Laboratory data

## GaAs (at 10600 nm, zero field)
Experimental results
refractive index: 3.3

## RbFe(SO4)2(H2O)12 (at 656 nm, alum, relative to air, 280 to 293 K)
Experimental results
refractive index: 1.4789

## BaCO3 (at 589 nm, rhombic, least principal value)
Experimental results
refractive index: 1.529

## Al (at 1000 nm, 298 K)
Experimental results
refractive index: 1.5148

## Pb2CO3Cl2 (at 589 nm, phosgenite)
Experimental results
refractive index: 2.11

## InAs (F-43m, zincblende, near the band gap energy, 298 K)
Experimental results
refractive index: 3.5

## SiC (at 589 nm, α, hexagonal, in the basal plane)
Experimental results
refractive index: 2.65

## UF3Cl (at 589 nm, monoclinic, middle principal value)
Experimental results
refractive index: 1.745

## BeO (at 10600 nm)
Experimental results
refractive index: 0.0468

## GaAs (at 1000 nm)
Experimental results
refractive index: 3.49

## MgO (at 8000 nm)
Experimental results
refractive index: 1.482

## SnSe (at 589 nm)
Experimental results
refractive index: 3.8

## Zn3(BO3)2 (at 589 nm, greatest principal value)
Experimental results
refractive index: 1.72

## Nb2O5 (film, ion-assisted film on K9 glass)
Experimental results
refractive index: 2.18

## Fe5(OH)2(PO4)4(H2O)2 (at 589 nm, greatest principal value)
Experimental results
refractive index: 1.812

## KGd(WO4)2 (C2/c, at 1067 nm, monoclinic, greatest principal value)
Experimental results
refractive index: 2.033

## LiTaO3 (at 1600 nm, along c, 298 K)
Experimental results
refractive index: 2.1213

## SiO2 (at 400 nm, alpha-quartz, along c, 298 K)
Experimental results
refractive index: 1.567

## SnO2 (P42/mnm, at 589 nm, cassiterite, least principal value)
Experimental results
refractive index: 2.006

## As2S3 (amorphous, at 2000 nm)
Experimental results
refractive index: 2.4262

## Y2S3 (at 589 nm)
Experimental results
refractive index: 2.61

## K2SO4 (arcanite, anisotropic crystal)
Experimental results
refractive index: 1.4947

## Cu2(OH)3Cl (at 589 nm, paratacamite)
Experimental results
refractive index: 1.843

## Sb2O3 (at 589 nm, greatest principal value)
Experimental results
refractive index: 2.36

## KNbO3 (at 632.8 nm, along c)
Experimental results
refractive index: 2.169

## GaSb (at the band-gap energy)
Experimental results
refractive index: 3.82

## CaSO4 (at 589 nm, orthorhombic, least principal value, 298 K)
Experimental results
refractive index: 1.5698

## NaPrSiO4 (at 589 nm, hexagonal, nepheline type, along c)
Experimental results
refractive index: 1.861

## KAlOCO3(H2O) (at 589 nm, greatest principal value)
Experimental results
refractive index: 1.544

## Ca(NbO3)2 (Pbcn, fersmite, least principal value)
Experimental results
refractive index: 2.07

## MgB3O3(OH)5(H2O)5 (P-1, at 589 nm, kurnakovite, least principal value)
Experimental results
refractive index: 1.489

## PuO2 (at 671 nm)
Experimental results
refractive index: 2.35